Experiment gives Co2.61Fe0.39Sn2S2 (trigonal) a unit cell of a = 5.367 Å, c = 13.199 Å.
Experiment gives SeO2 (selenolite, 299 K) a unit cell of a = 8.35 Å, c = 5.08 Å.
Experiments find that MgPr (Pm-3m, CsCl type, 298 K) has a unit cell of a = 3.89 Å.
Experiments find that NiP (NiP type, annealed at 880 C, multiphase sample) has a unit cell of a = 6.052 Å.
Experiments find that Zr2Rh (I4/mcm, CuAl2 type) has a unit cell of a = 6.494 Å, c = 5.606 Å.
Experiment gives HPb4Cu4Si4O12(HCO3)4(OH)4Cl (I4/m, ashburtonite) a unit cell of a = 14.234 Å, c = 6.103 Å.
Experiment gives PdCu3 (tetragonal) a unit cell of a = 3.71 Å, c = 25.655 Å.
Experiment gives ReO(OTeF5)4TeF2(OTeF5)2 a unit cell of a = 10.659 Å, b = 11.345 Å, c = 12.371 Å.
Experiments find that Ni3Si2 (orthorhombic) has a unit cell of a = 12.29 Å, b = 10.805 Å, c = 6.924 Å.
Experiments find that Nd3Fe27.0V2.0H4.0 (powder) has a unit cell of a = 10.727 Å, b = 8.632 Å, c = 9.783 Å.
Experiment gives CaZn(CO3)2 (R-3, minrecordite) a unit cell of a = 4.818 Å, c = 16.029 Å.
Experiment gives (UO2)4Cl2O2(OH)2(H2O)10 a unit cell of a = 11.645 Å, b = 10.101 Å, c = 10.206 Å.